formula, source, longitudinal speed of sound [km/s]
"(Mn0.02Fe0.64Mg0.23Ca0.11)3Al2Si3O12 (Ia-3d, garnet, along [100])", experimental, 8.45
"KCl0.923Br0.077 (Fm-3m, rock salt, Hill average of single-crystal elastic constants, 298 K)", experimental, 3.861
BaTiO3 (density 5.5 g/cm3), experimental, 5.65
"AlN (film, along c)", experimental, 10.4
"Mg2SiO4 (β, isotropic average from elastic moduli, 298 K)", experimental, 9.69
"Na0.52WO3 (cubic, Hill average of single-crystal elastic constants, 521 K)", experimental, 7.266
"Cu (isotropic solid, 293 K)", experimental, 4.7
"CaMgSi2O6 (diopside, along [100])", experimental, 7.9
"GaAs (F-43m, zincblende, along [110])", experimental, 5.24
"NaCl0.37Br0.63 (Fm-3m, rock salt, Hill average from single-crystal elastic constants, 300 K)", experimental, 3.656
CaMg0.88Fe0.12Si2O6 (clinopyroxene), experimental, 7.71
"CaCO3 (R-3c, calcite)", experimental, 6.26
"GaP (F-43m, zincblende, along [111])", experimental, 6.63
"Ni2SiO4 (Fd-3m, spinel, Hill average of single-crystal constants, 298 K)", experimental, 8.486
"Mn2SiO4 (Pnma, olivine, Hill average of single-crystal constants, 298 K)", experimental, 6.988
"KCl0.832Br0.168 (Fm-3m, rock salt, Hill average from single-crystal constants, 298 K)", experimental, 3.742
NH4H2PO4 (along [100]), experimental, 6.15
"Al1.28Cr0.72O3 (R-3c, polycrystal, α-corundum structure)", experimental, 10.01
Tb, experimental, 2.9
"CaO (Fm-3m, rock salt, Hill average from single-crystal constants, 298 K)", experimental, 8.211
"InSb (along [110], 298 K)", experimental, 3.77
"Sr(NO3)2 (along [100], 293 K)", experimental, 3.98
"KCl (Fm-3m, rock salt, Hill average from single-crystal elastic constants, 295 K)", experimental, 3.933
FeS2 (pyrite), experimental, 8.4